Table 5. Band gap of some solids
Material	Eg (eV)
calcium tantalum oxynitride	2.4
calcium indium sulfide	1.98